According to lab measurements, BeAl2O4 (Pnma, chrysoberyl, alexandrite host) has a thermal conductivity of 28 W/(m K).

According to lab measurements, Cu0.381Ni0.619 (composition converted from wt%, 373 K) has a thermal conductivity of 25.5 W/(m K).

According to lab measurements, B (300 K) has a thermal conductivity of 25 W/(m K).

According to lab measurements, CaYAlO4 (Nd-doped, along a, 298 K) has a thermal conductivity of 3.7 W/(m K).